Measured properties

compound	unit cell (experimental)
Cr2Ti (hP12)	a = 4.9 Å
PmCl3 (hexagonal)	a = 7.4 Å, c = 4.21 Å